Laboratory data

In the laboratory, Cu3Se2 (P-421m, at 580 nm, umangite, R1 of bireflectance pair) shows a reflectance of 13.5 %.

According to lab measurements, Fe (Im-3m, at 250 nm, alpha, bcc) has a reflectance of 38 %.

In the laboratory, Co3S4 (Fd-3m, at 600 nm, linnaeite, mean value, unpolarised, in air) shows a reflectance of 48.1 %.

In the laboratory, Sn (film, at 133.3 nm, evaporated on glass, near-normal incidence, 298 K) shows a reflectance of 37.4 %.

In the laboratory, Ir (polycrystal, at 8000 nm, fcc, polished) shows a reflectance of 96.9 %.

According to lab measurements, Pt (film, at 400 nm, freshly evaporated mirror coating) has a reflectance of 66.3 %.

According to lab measurements, Ag (film, at 500 nm) has a reflectance of 97.7 %.

In the laboratory, Ag (at 600 nm, freshly prepared polished mirror) shows a reflectance of 92.6 %.

In the laboratory, InSb (at 619.9 nm) shows a reflectance of 44.3 %.

According to lab measurements, FeNi2S4 (at 589 nm, violarite) has a reflectance of 44.1 %.

According to lab measurements, Be (polycrystal, at 1500 nm, hot moulded, bright polish, 0.19 um rms roughness, in vacuum, 298 K) has a reflectance of 74.7 %.

In the laboratory, InAs (at 206.6 nm, derived from measured dielectric function) shows a reflectance of 44.8 %.

In the laboratory, MnO(OH) (P21/c, at 1000 nm, manganite, mean over grains, unpolarised, polished section in air) shows a reflectance of 17.3 %.

According to lab measurements, Cu3BiS3 (wittichenite, visible) has a reflectance of 37 %.

In the laboratory, HFeO2 (goethite, orthorhombic, approximate, visible light) shows a reflectance of 17 %.

In the laboratory, Al (at 413 nm) shows a reflectance of 92.41 %.